Measured properties

[measured] KI (300 K): elastic constant C44 = 3.64 GPa
[measured] CaO (Fm-3m, NaCl type, adiabatic, 298 K): elastic constant C44 = 81 GPa
[measured] SiO2 (quartz, adiabatic): elastic constant C44 = 57.3 GPa
[measured] Zn (hexagonal): elastic constant C44 = 37.9 GPa
[measured] Tl (P63/mmc, α-Tl, hcp): elastic constant C44 = 7.2 GPa
[measured] MgO (1473 K): elastic constant C44 = 138.6 GPa
[measured] Tl (hexagonal, 298 K): elastic constant C44 = 7.2 GPa
[measured] Al2SiO4F2 (topaz): elastic constant C44 = 108 GPa
[measured] Nb (298 K): elastic constant C44 = 28.22 GPa
[measured] Ni (cubic, 298 K): elastic constant C44 = 124.2 GPa
[measured] PbSe (Fm-3m, rock salt, 77.4 K): elastic constant C44 = 16.95 GPa
[measured] AlAs (F-43m, zincblende): elastic constant C44 = 54.2 GPa
[measured] NaBr (Fm-3m, NaCl type, 298 K): elastic constant C44 = 9.9 GPa
[measured] Nb3Sn (Pm-3n, A15): elastic constant C44 = 39.6 GPa
[measured] Be3Al2Si6O18 (hexagonal, 298 K): elastic constant C44 = 66.1 GPa
[measured] LiTaO3 (constant electric field, 298 K): elastic constant C44 = 96.8 GPa